Laboratory data

NaAlSi3O8 (at 589 nm, plagioclase, heat-treated albite, after heat treatment, disordered, middle principal value) | lab-measured | refractive index 1.5
ZrO2 (at 589.3 nm, average over directions) | lab-measured | refractive index 2.2
Pb(NbO3)2 (at 671 nm, middle principal value) | lab-measured | refractive index 2.4
Na2Pt(CN)6 (least principal value) | lab-measured | refractive index 1.5